Experimental results

| compound | core-level binding energy [eV], experimental |
|---|---|
| Au (4f7/2, calibration reference, relative to Fermi level, for Au) | 84 |